Values from experiment

CuIn0.866Ga0.134S2 (film, chalcopyrite, direct, p-type, electrodeposited and annealed, composition from EDX, photocurrent action spectrum) | lab-measured | band gap 1.7 eV